Reported measurements

composition	refractive index (experimental)
CsH2AsO4 (at 632.8 nm, along c)	1.546